{"formula": "HfSi2 (orthorhombic)", "source": "experimental", "density [kg/m³]": 8030}
{"formula": "PbO2 (tetragonal)", "source": "experimental", "density [kg/m³]": 9375}